{"formula": "CaAl2Si2O8(H2O)4 (gismondite)", "source": "measured", "unit cell": "a = 9.8 Å, b = 10 Å, c = 10.6 Å"}
{"formula": "Na4OI2 (I4/mmm, anti-K2NiF4 type)", "source": "measured", "unit cell": "a = 4.655 Å, c = 15.94 Å"}
{"formula": "CuGaCl4 (P-42c)", "source": "measured", "unit cell": "a = 5.415 Å, c = 10.197 Å"}
{"formula": "SmIrGe2 (YIrGe2 type)", "source": "measured", "unit cell": "a = 4.314 Å, b = 16.03 Å, c = 8.871 Å"}
{"formula": "Au3Hg (P63/mmc, A3)", "source": "measured", "unit cell": "a = 2.918 Å, c = 4.811 Å"}
{"formula": "TiCrIr2B2 (P-62m, 298 K)", "source": "measured", "unit cell": "c = 3.182 Å"}
{"formula": "Ti5Al11 (I4/mmm, D0_23, ZrAl3 type)", "source": "measured", "unit cell": "a = 3.923 Å"}
{"formula": "RbAl11O17 (P63/mmc, β-alumina, ion-exchanged from Na β-alumina with about 25% excess soda)", "source": "measured", "unit cell": "a = 5.597 Å"}
{"formula": "NbC0.42 (β (Nb2C type))", "source": "measured", "unit cell": "a = 3.121 Å, c = 4.96 Å"}
{"formula": "Nd0.1Gd0.26Ca0.528Sr0.112MnO3 (300 K)", "source": "measured", "unit cell": "a = 5.355 Å, b = 5.364 Å, c = 7.58 Å"}
{"formula": "La4Ge3Se2S10 (rhombohedral)", "source": "measured", "unit cell": "a = 19.558 Å, c = 8.147 Å"}
{"formula": "Ca5Al6MgSiO17 (Hanic phase)", "source": "measured", "unit cell": "a = 27.638 Å, b = 10.799 Å, c = 5.123 Å"}